[experimental] MoSi2 (ceramic, 1273 K): thermal conductivity = 20 W/(m K)
[experimental] SiO2 (α-quartz, in the basal plane, 350 K): thermal conductivity = 5.3 W/(m K)
[experimental] BN (cubic (c-BN), natural isotope abundance, 298 K): thermal conductivity = 880 W/(m K)
[experimental] Al2O3 (ceramic, sintered, 5-30 um, 80 K): thermal conductivity = 150 W/(m K)
[experimental] ZrB2 (ceramic, hot-pressed at 1800 °C, no additive, 1073 K): thermal conductivity = 50.2 W/(m K)
[experimental] AlN (ceramic, hexagonal, indicative value, 298 K): thermal conductivity = 200 W/(m K)
[experimental] ThO2 (sample density 9110 kg/m3, not fully dense, 1000 K): thermal conductivity = 3.68 W/(m K)
[experimental] Hg (solid, 223 K): thermal conductivity = 27.912 W/(m K)
[experimental] PuC (500 K): thermal conductivity = 9.7 W/(m K)
[experimental] C (pyrolytic graphite, in the basal plane, 173 K): thermal conductivity = 3870 W/(m K)
[experimental] HfN (Fm-3m, NaCl type): thermal conductivity = 21.77 W/(m K)
[experimental] SiO2 (amorphous, approximate, 298 K): thermal conductivity = 1 W/(m K)
[experimental] AlN (ceramic, Y2O3 sintering additive, 298 K): thermal conductivity = 176 W/(m K)
[experimental] Al2O3 (373 K): thermal conductivity = 30.1 W/(m K)
[experimental] CoGa2O4 (spinel, 298 K): thermal conductivity = 13.4 W/(m K)
[experimental] Al2O3 (α, 298 K): thermal conductivity = 38 W/(m K)
[experimental] Fe (Armco iron, 99.75% pure, 300 K): thermal conductivity = 73 W/(m K)
[experimental] TiNbAlC (300 K): thermal conductivity = 17 W/(m K)
[experimental] Co (1200 K): thermal conductivity = 50.906 W/(m K)
[experimental] Ag (purity above 99.98%, 83.15 K): thermal conductivity = 425.66 W/(m K)
[experimental] Ce (900 K): thermal conductivity = 20.5 W/(m K)
[experimental] U (1073 K): thermal conductivity = 41.8 W/(m K)
[experimental] Cu (polycrystal, annealed, average over 20 to 300 K, 20 to 300 K): thermal conductivity = 474 W/(m K)
[experimental] Ni (mean over 0-100 C, 273 to 373 K): thermal conductivity = 88.5 W/(m K)